ZnGa₂Te₄
Bandgap: 1.35 eV

CsInTe₂
Bandgap: 2.16 eV